Experimental results

Cu2GeTe3 (tetragonal) was studied experimentally, and its unit cell equals a = 5.956 Å, c = 11.852 Å. In2Se3 (trigonal, one-pack cell, high-temperature modification) was studied experimentally, and its unit cell equals c = 9.56 Å. As measured, Cs2AgLuCl6 (Fm-3m, elpasolite (cubic K2NaAlF6 type)) is found to have a unit cell of a = 10.626 Å. As measured, Fe5Si3 (η, hP16) is found to have a unit cell of a = 6.75 Å. NH4HSO4 (monoclinic, ferroelectric Pc, 243 K) was studied experimentally, and its unit cell equals a = 14.26 Å, b = 4.62 Å, c = 14.8 Å. As measured, CrSi (P213, B20) is found to have a unit cell of a = 4.622 Å. As measured, Ni10P3Sn (as-cast multiphase sample) is found to have a unit cell of a = 7.664 Å. Se (hexagonal A8) was studied experimentally, and its unit cell equals a = 4.366 Å, c = 4.954 Å.